Ta3Rh is a metal, with no band gap. RhSi3Th is a metallic conductor, and has no band gap.